Measured properties

According to lab measurements, Nb3B4 (D7b) has a unit cell of a = 3.31 Å, b = 14.08 Å, c = 3.14 Å. According to lab measurements, Pb4Gd6(SiO4)6(OH)2 (P63/m, apatite) has a unit cell of a = 9.72 Å, c = 6.99 Å. In the laboratory, Al1.20ReSi0.8 (I4/mmm, MoSi2 type) shows a unit cell of a = 3.18 Å, c = 8.02 Å. In the laboratory, Tb5Fe2B6H8.9 (R-3m, 298 K) shows a unit cell of a = 5.419 Å, c = 24.19 Å. According to lab measurements, CuNb2O5.3F0.7 (orthorhombic, CuNb2O6 type) has a unit cell of a = 9.665 Å, b = 10.395 Å, c = 7.847 Å. According to lab measurements, LiNiO2 (R-3m, rhombohedral CsCl2I type) has a unit cell of a = 2.88 Å, c = 14.2 Å. In the laboratory, RbMnF3 (approximate value, 295 K) shows a unit cell of a = 4.23 Å. According to lab measurements, ErFe1.6Mn0.4H4.10 has a unit cell of a = 7.84 Å.